Experimental results

In the laboratory, Zn(OH)N3 (P-3m1, C6 type) shows a unit cell of a = 3.2 Å, c = 7.4 Å.
In the laboratory, OsAsSe (arsenopyrite type, 298 K) shows a unit cell of a = 6.1 Å.
In the laboratory, Ca6Si3O11(OH)2 (dellaite) shows a unit cell of a = 6.815 Å, b = 6.934 Å, c = 12.882 Å.
In the laboratory, Rb3W2Cl9 (K7_1) shows a unit cell of a = 7.25 Å, c = 16.98 Å.
According to lab measurements, TbB6 (Pm-3m, CaB6 type) has a unit cell of a = 4.102 Å.
According to lab measurements, SrO2 (I4/mmm, tetragonal) has a unit cell of a = 3.568 Å, c = 6.616 Å.
According to lab measurements, CaTiO3 (perovskite, pseudocubic cell, true structure orthorhombic) has a unit cell of a = 3.84 Å.
In the laboratory, SrPbO3 (powder, orthorhombic perovskite) shows a unit cell of a = 5.854 Å, b = 5.95 Å, c = 8.318 Å.
In the laboratory, LiVO1.9F0.1 (R-3m, powder, 298 K) shows a unit cell of a = 2.839 Å, c = 14.821 Å.
According to lab measurements, Nb2O5 (I4/mmm, powder, M) has a unit cell of a = 20.44 Å, c = 3.832 Å.
In the laboratory, NH4Mn0.5Zn0.5F3 (NH4MnF3-NH4ZnF3 solid solution series) shows a unit cell of a = 4.178 Å.
According to lab measurements, Am (P63/mmc, α, double hexagonal close packed, sample contained 1.6% Ba, 298 K) has a unit cell of a = 3.474 Å, c = 11.25 Å.
According to lab measurements, BePd (Pm-3m, CsCl type) has a unit cell of a = 2.81 Å.
According to lab measurements, Ca (Fm-3m, α, fcc) has a unit cell of a = 5.56 Å.
In the laboratory, DyFeO3 (ceramic, perovskite, second phase in sintered Co-Dy ferrite) shows a unit cell of c = 7.611 Å.
In the laboratory, K2PdCl6 (cubic) shows a unit cell of a = 9.74 Å.
According to lab measurements, CrY2S4 (orthorhombic, cell with halved c) has a unit cell of c = 3.77 Å.
In the laboratory, Bi2Sr2CuO6 (Bi-2201) shows a unit cell of a = 5.362 Å, b = 5.374 Å, c = 24.622 Å.
According to lab measurements, Ca8La2(SiO4)2(PO4)4O (P63/m, apatite) has a unit cell of a = 9.48 Å, c = 6.957 Å.
In the laboratory, Li2TiO3 (Fm-3m, NaCl type) shows a unit cell of a = 4.14 Å.
In the laboratory, Ce0.8Sm0.2O1.9 shows a unit cell of a = 5.437 Å.
According to lab measurements, Al (99.992% purity) has a unit cell of a = 4.05 Å.
According to lab measurements, ZrC0.897 (ceramic) has a unit cell of a = 4.701 Å.
In the laboratory, ZnMo6Se8 (R-3, rhombohedral, hexagonal axes) shows a unit cell of a = 9.89 Å, c = 10.71 Å.